Laboratory data

According to lab measurements, LiNbO3 (constant stress (unclamped), along c) has a static permittivity of 30.
In the laboratory, S (orthorhombic, at high radio frequency, along b) shows a static permittivity of 3.8.
According to lab measurements, LiGaO2 (orthorhombic, point group mm2, clamped (constant strain), along c) has a static permittivity of 8.3.
According to lab measurements, TiO2 (P42/mnm, ceramic, rutile, microwave, approximate) has a static permittivity of 85.
According to lab measurements, Al6Si2O13 (ceramic, mullite, at MHz frequency) has a static permittivity of 6.5.
In the laboratory, Ba4Sm3.733Nd5.6Ti18O54 (ceramic, at microwave frequency) shows a static permittivity of 83.
According to lab measurements, TiO2 (P42/mnm, ceramic, rutile, approximate, microwave, dielectric resonator material) has a static permittivity of 100.
According to lab measurements, Ba4Nd2Ti3Nb2O18 (ceramic, microwave frequency) has a static permittivity of 45.
In the laboratory, Li2B4O7 (clamped (constant strain), along a) shows a static permittivity of 8.9.
According to lab measurements, Sr3ZnNb2O9 (hexagonal 1:2 ordered perovskite, microwave frequency) has a static permittivity of 40.
In the laboratory, Zr0.91Sn0.09TiO4 (ceramic, cation-disordered, at 8.7 GHz) shows a static permittivity of 39.
In the laboratory, NaNO2 (orthorhombic, eps11, clamped, along axis 1) shows a static permittivity of 8.
In the laboratory, AlN (P63mc, ceramic, wurtzite) shows a static permittivity of 8.
According to lab measurements, Mg0.4Cr0.35Fe0.85O2.2 (microwave; nominal composition 40MgO-17.5Cr2O3-42.5Fe2O3 mol%) has a static permittivity of 10.
In the laboratory, Ga0.1Al0.9PO4 (clamped (constant strain), at 30 MHz, derived from rotated cuts, along c) shows a static permittivity of 5.
In the laboratory, SiO2 (amorphous, fused quartz, at 891 GHz, 298 K) shows a static permittivity of 3.7.